Laboratory data

compound, source, unit cell
V2AsC (MAX phase), experimental, "a = 3.11 Å, c = 11.3 Å"
"Cu (Fm-3m, fcc, 300 K)", experimental, a = 3.62 Å
Cr(H2O)6Cl3 (J2_2 type), experimental, "a = 11.92 Å, c = 11.91 Å"
"Cs3CoF6 (powder, indexed as cubic, lattice actually slightly distorted)", experimental, a = 9.22 Å
CuSm3GeS7 (hexagonal), experimental, a = 10.011 Å
"K2SrFe(NO2)6 (J2_1 or related type, cubic)", experimental, a = 10.32 Å
FeMo2S4, experimental, "a = 11.815 Å, b = 6.55 Å, c = 13.014 Å"
"Sb5O7I (P-3, 6TC, high-temperature phase, above the transition)", experimental, "a = 6.79 Å, c = 38.61 Å"
"Fe (α, bcc)", experimental, a = 2.861 Å
"SnSe (orthorhombic, 300 K)", experimental, "a = 4.46 Å, b = 4.14 Å, c = 11.47 Å"
"KOH (Fm-3m, rock salt)", experimental, a = 5.792 Å
"NH4Br (Fm-3m, rock salt, 523 K)", experimental, a = 6.91 Å
(NH4)6Tb4(SO4)9(H2O)2, experimental, "a = 9.008 Å, b = 18.323 Å, c = 21.39 Å"
Fe2N (zeta), experimental, "b = 4.83 Å, c = 4.43 Å"
"Mg3SiO4F2 (norbergite, natural mineral, some OH replacing F)", experimental, "b = 10.271 Å, c = 4.709 Å"
"PtMnSb (F-43m, C1b, bulk)", experimental, a = 6.201 Å
VB (TaB type), experimental, "a = 3.058 Å, b = 8.043 Å, c = 2.966 Å"
"LiEu0.5Gd0.5(WO4)2 (I41/a, powder, scheelite, 298 K)", experimental, "a = 5.204 Å, c = 11.269 Å"
"AgInTe2 (I-42d, chalcopyrite)", experimental, "a = 6.419 Å, c = 12.59 Å"
"Ce (P63/mmc, β (double A3), 298 K)", experimental, "a = 3.68 Å, c = 11.92 Å"
TiO2 (brookite), experimental, "a = 5.44 Å, b = 9.17 Å, c = 5.135 Å"
"MnGa2O4 (Fd-3m, spinel)", experimental, a = 8.435 Å
"VCl2 (P-3m1, CdI2 type, 298 K)", experimental, "a = 3.6 Å, c = 5.84 Å"
"Gd2Mo3O12 (P-421m, HT-form, tetragonal)", experimental, "a = 7.393 Å, c = 10.67 Å"